Values from experiment

Gd by measurement -> shear modulus 22.3 GPa
Al (typical value) by measurement -> shear modulus 24 GPa